NaSr5TiNb9O30 was studied experimentally, and its ferroelectric Curie temperature equals 157 °C. Na0.5K0.5NbO3 (ceramic, orthorhombic perovskite) was studied experimentally, and its ferroelectric Curie temperature equals 420 °C. As measured, Na0.5K0.5NbO3 (ceramic, cubic to tetragonal transition) is found to have a ferroelectric Curie temperature of 420 °C. As measured, CaBi4Ti4O15 (ceramic, bismuth layer-structured, m=4) is found to have a ferroelectric Curie temperature of 788 °C. As measured, SrBi2Ta2O9 is found to have a ferroelectric Curie temperature of 335 °C. BaTiO3 (perovskite, approximate; cubic to tetragonal) was studied experimentally, and its ferroelectric Curie temperature equals 130 °C. As measured, Pb(In0.205Mg0.0567Nb0.3183Ti0.42)O3 is found to have a ferroelectric Curie temperature of 253 °C. BaBi2Ta2O9 (layer-structure oxide, ferroelectricity marked uncertain) was studied experimentally, and its ferroelectric Curie temperature equals 110 °C.